Experiments find that CeFe4Sb12 (Im-3, polycrystal, 5.5e+21 carriers per cm³, filled skutterudite, Hall, 298 K) has a hole mobility of 1.5 cm²/(V s). Experiment gives CdS (high purity, 300 K) a hole mobility of 15 cm²/(V s). Experiment gives ZnSe (highest experimental value, Hall, 300 K) a hole mobility of 28 cm²/(V s). Experiment gives CuInSe2 (9.3e+16 carriers per cm³, p-type, ionized impurities 8.4e18 cm-3) a hole mobility of 18 cm²/(V s). Experiments find that Se (293 K) has a hole mobility of 17 cm²/(V s). Experiment gives GaP (F-43m, 1e+18 carriers per cm³, zincblende) a hole mobility of 50 cm²/(V s). Experiment gives Cu2S (7.4e+19 carriers per cm³, p-type, 300 K) a hole mobility of 25 cm²/(V s). Experiments find that GaN (film, p-type, Mg-doped, annealed at 850 C, peak value, Hall, 265 K) has a hole mobility of 6.7 cm²/(V s). Experiments find that C (Fd-3m, diamond, boron-doped, HPHT-grown, Hall, 180 K) has a hole mobility of 7200 cm²/(V s). Experiment gives GaAs (film, 1.2e+18 carriers per cm³, p-type, Mn-doped, MBE layer, Hall, 300 K) a hole mobility of 180 cm²/(V s). Experiments find that Si (lightly doped or intrinsic, 298 K) has a hole mobility of 450 cm²/(V s). Experiment gives InSb (F-43m, zincblende, acceptor density about 1e15 cm-3, 300 K) a hole mobility of 1500 cm²/(V s). Experiment gives CdTe (F-43m, cubic, p-type, 10 ohm cm, grown from Te solution at 750 C, Hall, 293 K) a hole mobility of 55 cm²/(V s). Experiment gives GaAs (low field, intrinsic or lightly doped, 300 K) a hole mobility of 400 cm²/(V s). Experiments find that Si (doping 1e18 cm-3, 300 K) has a hole mobility of 160 cm²/(V s). Experiments find that Ga2O3 (C2/m, film, 1.6e+16 carriers per cm³, β, N-doped p-type, Hall, 298 K) has a hole mobility of 24 cm²/(V s). Experiments find that Ge (high purity, lattice-scattering limited, 300 K) has a hole mobility of 1900 cm²/(V s). Experiment gives Zn (from Hall constant and resistivity, Hall) a hole mobility of 18 cm²/(V s). Experiments find that Si (film, 1e+16 carriers per cm³, p-type, 0.5 um (111) film on (111) spinel, Hall) has a hole mobility of 50 cm²/(V s). Experiments find that ZnO (P63mc, film, 8.4e+17 carriers per cm³, wurtzite, N-doped p-type MOCVD film on sapphire, Hall) has a hole mobility of 4.5 cm²/(V s). Experiment gives CdSe (P63mc, wurtzite) a hole mobility of 40 cm²/(V s). Experiments find that PbSe (film, 2.1e+17 carriers per cm³, p-type, epilayer on BaF2, Se enriched, Hall coefficient at 1 T, Hall, 300 K) has a hole mobility of 335 cm²/(V s). Experiment gives GaSb (F-43m, zinc blende) a hole mobility of 650 cm²/(V s). Experiments find that Cu2S (film, 1e+19 carriers per cm³, p-type degenerate, solid-state-reacted film, near-stoichiometric) has a hole mobility of 5 cm²/(V s). Experiments find that GaAs (approximate value, 300 K) has a hole mobility of 400 cm²/(V s). Experiment gives Cu2BaSnS4 (p-type) a hole mobility of 10 cm²/(V s). Experiments find that GaSb (F-43m, 77 K) has a hole mobility of 3600 cm²/(V s). Experiment gives PbSe (77.4 K) a hole mobility of 14000 cm²/(V s). Experiment gives Si (Fd-3m, diamond, low doping, about 1e15 cm-3, 298 K) a hole mobility of 450 cm²/(V s). Experiment gives Si (pure material, approximate guide value, 300 K) a hole mobility of 450 cm²/(V s). Experiment gives In0.53Ga0.47As (300 K) a hole mobility of 300 cm²/(V s). Experiment gives PbTe (film, 2e+17 carriers per cm³, p-type, epitaxial on BaF2, In-implanted and annealed, 300 K) a hole mobility of 930 cm²/(V s).